Reported measurements

AlNH4(SO4)2 (298 K) | experimental | heat capacity 226 J/(mol K)
B (mean over range, 273 to 373 K) | experimental | heat capacity 14 J/(mol K)
NaO2 (298 K) | experimental | heat capacity 72 J/(mol K)
(NH4)2HPO4 (298 K) | experimental | heat capacity 188 J/(mol K)
TiN (300 K) | experimental | heat capacity 37 J/(mol K)
P (cubic, 298 K) | experimental | heat capacity 23 J/(mol K)
BN (t-BN, turbostratic, 298.15 K) | experimental | heat capacity 22 J/(mol K)
KF (from polynomial fit to data, 298.15 K) | experimental | heat capacity 49 J/(mol K)